Reported measurements

- ZrB2 (298 to 1273 K): linear thermal expansion coefficient (measured) 6.8 10⁻⁶/K
- Te (hexagonal, along c): linear thermal expansion coefficient (measured) -1.7 10⁻⁶/K
- KCl (from volume expansion, one third of beta): linear thermal expansion coefficient (measured) 38 10⁻⁶/K
- KAlSi3O8 (adularia, along principal axis 1, 313 K): linear thermal expansion coefficient (measured) -2.01 10⁻⁶/K
- Au (polycrystal, pure, annealed): linear thermal expansion coefficient (measured) 14 10⁻⁶/K
- GaAs (zinc blende): linear thermal expansion coefficient (measured) 6.68 10⁻⁶/K
- Ni (150 K): linear thermal expansion coefficient (measured) 9.59 10⁻⁶/K
- LiCl (Fm-3m, NaCl structure, 100 K): linear thermal expansion coefficient (measured) 24.4 10⁻⁶/K
- ZnS (polycrystal, 298 to 673 K): linear thermal expansion coefficient (measured) 7.5 10⁻⁶/K
- Sn (I41/amd, β, along c, 293 to 373 K): linear thermal expansion coefficient (measured) 30.5 10⁻⁶/K
- EuB6 (293 to 1073 K): linear thermal expansion coefficient (measured) 6.9 10⁻⁶/K
- Fe (293 to 373 K): linear thermal expansion coefficient (measured) 11.55 10⁻⁶/K
- Al2O3 (R-3c, sapphire): linear thermal expansion coefficient (measured) 5.4 10⁻⁶/K
- CaSiO3 (pseudowollastonite (α)): linear thermal expansion coefficient (measured) 11.8 10⁻⁶/K
- Cu (sheet): linear thermal expansion coefficient (measured) 17.4 10⁻⁶/K
- Al18B4O33 (whisker): linear thermal expansion coefficient (measured) 4.2 10⁻⁶/K
- Ru (400 K): linear thermal expansion coefficient (measured) 7.1 10⁻⁶/K
- MoSi2 (293 to 1343 K): linear thermal expansion coefficient (measured) 8.25 10⁻⁶/K
- Al (Fm-3m, fcc, 99.996% purity, 373 to 573 K): linear thermal expansion coefficient (measured) 25.45 10⁻⁶/K
- Al2O3 (ceramic, packaging ceramic, density 3.6 g/cm3): linear thermal expansion coefficient (measured) 6.9 10⁻⁶/K
- SiO2 (tridymite, mean linear, 293 to 473 K): linear thermal expansion coefficient (measured) 25 10⁻⁶/K
- Ga2TiO5 (pseudobrookite, Cmcm setting, along c, 293 to 793 K): linear thermal expansion coefficient (measured) 19.3 10⁻⁶/K
- Re (1400 K): linear thermal expansion coefficient (measured) 7.8 10⁻⁶/K
- Y (P63/mmc, hcp, along c): linear thermal expansion coefficient (measured) 19.7 10⁻⁶/K